Laboratory data

Experiments find that TiO2 (P42/mnm, rutile, in the basal plane, 298 K) has a linear thermal expansion coefficient of 7.3 10⁻⁶/K.
Experiment gives La0.9Sr0.1Ga0.5Ni0.5O3 (perovskite, may include dilation from oxygen loss, 1073 to 1223 K) a linear thermal expansion coefficient of 25.2 10⁻⁶/K.
Experiments find that Th (273 to 373 K) has a linear thermal expansion coefficient of 11.7 10⁻⁶/K.
Experiments find that ZnS (CVD, standard grade, 273 K) has a linear thermal expansion coefficient of 6.6 10⁻⁶/K.
Experiment gives Th (α, 298 to 773 K) a linear thermal expansion coefficient of 12.6 10⁻⁶/K.
Experiments find that CaF2 (fluorite, 273 to 373 K) has a linear thermal expansion coefficient of 19.5 10⁻⁶/K.
Experiments find that Pt (Fm-3m, fcc (A1)) has a linear thermal expansion coefficient of 8.94 10⁻⁶/K.
Experiments find that Be (hcp, 273 to 373 K) has a linear thermal expansion coefficient of 11 10⁻⁶/K.